Measured properties

composition, source, formation enthalpy [kJ/mol]
VAl3 (298 K), measured, -109
"SiO2 (P41212, low cristobalite, 298.15 K)", measured, -908.35
"GeO2 (amorphous, 298 K)", measured, -539.39
"SiC (F-43m, β, 298 K)", measured, -73.2
BaO2 (298 K), measured, -636.4
ThO2 (298 K), measured, -1200
"SiO2 (β-quartz, β denotes the low-temperature quartz form here, 298 K)", measured, -911.1
Na2W4O13, measured, -4146
AlI3 (298 K), measured, -303
"FeS2 (marcasite, 298 K)", measured, -169.4